Values from experiment

When Cs2(RuCl4(H2O)(NO))Cl(H2O) is measured, the unit cell is a = 11.748 Å, b = 6.973 Å, c = 16.204 Å.

Researchers measured ErCl3(H2O)6 (298 K) and found that its unit cell is c = 7.83 Å.

When NaSn3Pb15BiTe20 (polycrystal, cubic) is measured, the unit cell is a = 6.446 Å.

Researchers measured ScAlMgO4 (hexagonal) and found that its unit cell is a = 3.235 Å, c = 25.195 Å.

When GdBe13 (Fm-3c, NaZn13 type) is measured, the unit cell is a = 10.27 Å.

Researchers measured ThNi5 (P6/mmm, CaCu5 type) and found that its unit cell is c = 4.01 Å.

When CePt2In7 (I4/mmm) is measured, the unit cell is a = 4.609 Å, c = 21.627 Å.

When CoTa3S6 (P6322, powder, ordered 2s-NbS2 superstructure) is measured, the unit cell is a = 5.74 Å, c = 11.932 Å.

When Na2.9Ca0.8K0.2Al3.7Si8.3O24.2Cl0.7(CO3)0.2 (P42/n, marialite (scapolite)) is measured, the unit cell is a = 12.059 Å, c = 7.587 Å.

When Ca2.4Sr0.6Co4O9 (powder, misfit-layered cobaltite, rock-salt sublattice of misfit structure, oxygen content 9+delta) is measured, the unit cell is b = 4.63 Å.

Researchers measured NdCs(PO3)4 (type VI) and found that its unit cell is a = 7.123 Å, b = 9.152 Å, c = 8.782 Å.

Researchers measured RhI3 (AlCl3 type) and found that its unit cell is a = 6.77 Å, b = 11.72 Å, c = 6.83 Å.